formula, source, unit cell
PbO2 (tetragonal), measured, "a = 4.94 Å, c = 3.37 Å"
Al3Ti, measured, c = 8.57 Å
"NiZn (P4/mmm, L1_0, face-centred tetragonal cell)", measured, a = 3.87 Å
"LiMnPO4 (lithiophilite, olivine type)", measured, "a = 4.75 Å, b = 10.45 Å, c = 6.11 Å"
AuMn (tetragonally distorted CsCl type), measured, "a = 3.28 Å, c = 3.14 Å"
"PuCo2 (Fd-3m, Cu2Mg type)", measured, a = 7.08 Å
"Yb (Im-3m, β (bcc), high-temperature phase, stable above 798 C)", measured, a = 4.44 Å
"MnCu1.5Ge0.5 (P63/mmc, MgZn2 type)", measured, "a = 4.93 Å, c = 7.86 Å"
La2SrCu2O6 (tetragonal), measured, a = 3.87 Å
BaPrSn2S6 (orthorhombic), measured, "a = 4.05 Å, b = 19.89 Å, c = 11.93 Å"
CuBiS2 (emplectite), measured, b = 3.9 Å
"BaGa0.6Fe11.4O19 (ceramic, M-type hexaferrite, sintered with 3 wt% Bi2O3 aid, 298 K)", measured, "a = 5.89 Å, c = 23.21 Å"
"TlCr(SO4)2(H2O)12 (Pa-3, β-alum)", measured, a = 12.24 Å
"Na0.10Mg2.98Fe1.02Al0.23Cr0.03Si3.78O12 (Ia-3d, garnet (majorite), natural, from meteorite)", measured, a = 11.52 Å
"Pb10Ge3Se3O24F2 (P63/m, powder, apatite, nominal composition)", measured, "a = 10.31 Å, c = 7.57 Å"
"Na0.59WO3 (powder, Na content inferred from lattice constant calibration curve)", measured, a = 3.83 Å